Measured properties

## ZnSnAs2 (I-42d, chalcopyrite)
Experimental results
Debye temperature: 271 K